Researchers measured (SnSe)1.15(V1.23Se2)1 (film, SnSe sublattice of misfit layer compound) and found that its unit cell is a = 5.93 Å.